Measurements on Sb (rhombohedral, calorimetric, 298 K) yield a Debye temperature of 200 K. Measurements on S (from specific heat between 1/2 and 3/4 of the Debye temperature, calorimetric) yield a Debye temperature of 180 K.